Experiments find that UCo2Zn20 (for U) has an effective paramagnetic moment of 3.44 μB.
Experiments find that FeO(OH) (lepidocrocite, single-temperature value near room temperature, lowered by antiferromagnetic coupling, for Fe) has an effective paramagnetic moment of 3.01 μB.
Experiments find that FeSiF6(H2O)6 (principal moment perpendicular to axis, approximate, reduced by zero-field splitting, for Fe, in the basal plane, 4 K) has an effective paramagnetic moment of 4.5 μB.
Experiments find that BiCr0.9Ga0.1O3 (C2/c, for Cr, 250 to 400 K) has an effective paramagnetic moment of 4.069 μB.
Experiments find that Mn2O3 (β (braunite), for Mn) has an effective paramagnetic moment of 4.9 μB.
Experiment gives EuPt4Ge12 (Im-3, filled skutterudite, for Eu) an effective paramagnetic moment of 7.35 μB.
Experiment gives PrNi2B2C (for Pr, in the basal plane) an effective paramagnetic moment of 3.465 μB.
Experiments find that CeC2 (for Ce) has an effective paramagnetic moment of 2.4 μB.
Experiment gives CeTl3 (Pm-3m, AuCu3 type, fit above about 73 K, for Ce) an effective paramagnetic moment of 2.4 μB.
Experiments find that Pr2Ir2O7 (Fd-3m, pyrochlore, approximate value, for Pr) has an effective paramagnetic moment of 3 μB.
Experiment gives Sr2ScO3CoP (polycrystal, for Co) an effective paramagnetic moment of 1.47 μB.
Experiments find that K2W(OH)Cl5 (from susceptibility, for W) has an effective paramagnetic moment of 1.8 μB.
Experiment gives CuCl2 (for Cu) an effective paramagnetic moment of 2.02 μB.
Experiments find that (IrCl3)2(H2O)3 (from susceptibility, for Ir) has an effective paramagnetic moment of 0.5 μB.
Experiment gives ErBa2Cu3O6.82 (orthorhombic, as grown in O2, for Er) an effective paramagnetic moment of 9.93 μB.
Experiments find that BaTbF6 (for Tb) has an effective paramagnetic moment of 8.22 μB.